W by measurement -> bulk modulus 310 GPa
Mg0.88Fe0.12SiO3 (Pnma, polycrystal, perovskite, isothermal, with K' 3.9, 298 K) by measurement -> bulk modulus 266 GPa